MnO2 (298 K) | measured | formation enthalpy -125.4 kcal/mol
K2Si2O5 (crystalline, from the elements, 298 K) | measured | formation enthalpy -593.5 kcal/mol
CoS (298 K) | measured | formation enthalpy -21.1 kcal/mol
ScCl3 (298 K) | measured | formation enthalpy -215 kcal/mol